Laboratory data

Experiments find that Cr (Im-3m, bcc) has a heat capacity of 24 J/(mol K). Experiments find that TiO (298 K) has a heat capacity of 39.9 J/(mol K). Experiment gives C (Fd-3m, diamond, 298 K) a heat capacity of 6.09 J/(mol K). Experiment gives Pd (300 K) a heat capacity of 25.5 J/(mol K). Experiment gives ZrN (corrected for impurities, 296.7 K) a heat capacity of 40.22 J/(mol K). Experiments find that Be (α, 298 K) has a heat capacity of 16.44 J/(mol K). Experiments find that C (Fd-3m, film, diamond, CVD film, 300 K) has a heat capacity of 6.195 J/(mol K). Experiment gives CuO (293 K) a heat capacity of 43 J/(mol K). Experiment gives Al (mean over 0 to 100 C, 273 to 373 K) a heat capacity of 25.4 J/(mol K). Experiments find that Li (mean over temperature range, 300 to 372 K) has a heat capacity of 27.32 J/(mol K). Experiment gives K2SO4 (99.7% pure, reagent grade, dried at 140 C, 295.4 K) a heat capacity of 129.6 J/(mol K). Experiments find that Ca2SiO4 (β, 298.16 K) has a heat capacity of 128.7 J/(mol K). Experiments find that Mg (273 to 373 K) has a heat capacity of 25.3 J/(mol K). Experiments find that Te has a heat capacity of 26.2 J/(mol K). Experiment gives Cu (mean over 0-100 C, 273 to 373 K) a heat capacity of 24.48 J/(mol K). Experiments find that V (273 K) has a heat capacity of 25.27 J/(mol K). Experiments find that Al2O3 (R-3c, sapphire, 300 K) has a heat capacity of 76.5 J/(mol K). Experiment gives CsBr (298 K) a heat capacity of 52.9 J/(mol K). Experiment gives CaUO4 (β, 298.15 K) a heat capacity of 124.7 J/(mol K). Experiment gives Pu (mean over range, 273 to 373 K) a heat capacity of 34.2 J/(mol K). Experiment gives S (monoclinic, 273 to 311 K) a heat capacity of 24 J/(mol K). Experiments find that LaMnO3 (298 K) has a heat capacity of 104 J/(mol K). Experiment gives Zn (moderate temperatures, up to 400 F) a heat capacity of 25 J/(mol K). Experiments find that Fe2SiO4 (Pnma, olivine, 298 K) has a heat capacity of 133.4 J/(mol K).